Laboratory data

compound & method & magnetic order \\
\hline
LiMn2O4 (spinel) & experiment & antiferromagnetic \\
Y3Co11B4 & experiment & ferromagnetic \\
Ba2LiOsO6 (Fm-3m, double perovskite) & experiment & antiferromagnetic \\
Co67.0Gd10.5Mo14.5Ar8.0 (amorphous, film) & experiment & ferrimagnetic \\
ErP & experiment & antiferromagnetic \\
Nd (at low temperature) & experiment & antiferromagnetic \\
FeF3 (rhombohedral) & experiment & antiferromagnetic \\
NdPt4Ge12 & experiment & antiferromagnetic \\
Cd2FeNbO6 (perovskite) & experiment & antiferromagnetic \\
CaMnO3 (distorted perovskite) & experiment & antiferromagnetic \\
Fe1.71Co0.29P (hexagonal, metastable phase, Fe:Co 85:15 by weight) & experiment & ferromagnetic \\
Gd2Ni2Mg (P4/mbm, Mo2FeB2 type) & experiment & antiferromagnetic \\
PrRu2Si2 & experiment & ferromagnetic \\
La(Fe0.88Si0.12)13 (Fm-3c, NaZn13 type) & experiment & ferromagnetic \\
LaSr2Mn2O7 (I4/mmm) & experiment & antiferromagnetic \\
GdAl (weak field, metamagnetic, non-collinear) & experiment & antiferromagnetic \\
Mn (γ' (tetragonal), quenched) & experiment & antiferromagnetic \\
SmPt2Si2 (zero field, part of Sm ions remain paramagnetic) & experiment & antiferromagnetic \\
LaMnO3 (orthorhombic perovskite, canted) & experiment & antiferromagnetic \\
Tb2AgIn3 & experiment & antiferromagnetic \\
Sr2FeMoO6 (I4/m) & experiment & ferrimagnetic \\
La0.67Ca0.33MnO3 (5 K) & experiment & ferromagnetic \\
TbPO4 (collinear two-sublattice, moments canted off c-axis) & experiment & antiferromagnetic \\
Co2MnGe (cubic) & experiment & ferromagnetic \\
Dy2PdSi3 & experiment & antiferromagnetic \\
FeTiS2 & experiment & ferromagnetic \\
CuInVO5 & experiment & antiferromagnetic \\
Cr0.94Fe0.055Mn0.005 (cubic) & experiment & antiferromagnetic \\
CaCu3Ti4O12 (A-site ordered perovskite, G-type) & experiment & antiferromagnetic \\
Tb (helimagnetic at higher temperature) & experiment & ferromagnetic \\
Ga0.99Mn0.01As (film, 3.4e+19 carriers per cm³, p-type, Be co-doped, low-temperature MBE) & experiment & ferromagnetic \\
YCrO3 (orthorhombic distorted perovskite, with weak ferromagnetism) & experiment & antiferromagnetic \\